Reported measurements

Si (in the (111) plane, from single-crystal elastic compliances) was studied experimentally, and its Young's modulus equals 168 GPa.

As measured, Fe (Im-3m, polycrystal, bcc, average over orientations) is found to have a Young's modulus of 205 GPa.

As measured, AlN (sample density 3.03 g/cm3, 1273 K) is found to have a Young's modulus of 316.75 GPa.

As measured, Ti (commercial purity) is found to have a Young's modulus of 112 GPa.

As measured, Ti0.748Nb0.225Zr0.02Ta0.007 (Im-3m, polycrystal, β (bcc)) is found to have a Young's modulus of 56 GPa.

As measured, P2O5 (amorphous) is found to have a Young's modulus of 31.1 GPa.

Mg (annealed, 298 K) was studied experimentally, and its Young's modulus equals 44.8 GPa.

Ti0.6Nb0.4 was studied experimentally, and its Young's modulus equals 80 GPa.

As measured, Cd (298 K) is found to have a Young's modulus of 62.27 GPa.

As measured, Ni (fcc) is found to have a Young's modulus of 215 GPa.

As measured, SiO2 (quartz, 0° X-cut, listed as elastic modulus) is found to have a Young's modulus of 77 GPa.

As measured, Ta (Im-3m, bcc, average modulus) is found to have a Young's modulus of 186 GPa.

As measured, Cu (polycrystal, 99.98% Cu, 478 K) is found to have a Young's modulus of 104 GPa.

Si (film, polycrystalline film, pseudo-isotropic) was studied experimentally, and its Young's modulus equals 160 GPa.

BeO (ceramic, dense technical ceramic, grade C 810) was studied experimentally, and its Young's modulus equals 300 GPa.

Ta was studied experimentally, and its Young's modulus equals 187 GPa.

Pb (quasi-isotropic, 298 K) was studied experimentally, and its Young's modulus equals 23.17 GPa.

KAl3Si3O10(OH)2 (muscovite, natural mineral) was studied experimentally, and its Young's modulus equals 80.4 GPa.

SiO2 (quartz, impurity grains embedded in geopolymer matrix, 298 K) was studied experimentally, and its Young's modulus equals 99 GPa.

W (fiber or wire) was studied experimentally, and its Young's modulus equals 400 GPa.

LaB6 (293 K) was studied experimentally, and its Young's modulus equals 478.56 GPa.

As measured, Ti (polycrystal, rapidly solidified, hot pressed, forged and rolled or annealed, 298 K) is found to have a Young's modulus of 90 GPa.

As measured, W (polycrystal, bcc, ultrafine-grained, from powder, high-pressure torsion at 300 C) is found to have a Young's modulus of 410 GPa.

As measured, Al10.4Cr10.4Ta10.4Ti10.4Zr10.4N48 (Fm-3m, film, NaCl type fcc, deposited at -100 V bias) is found to have a Young's modulus of 277 GPa.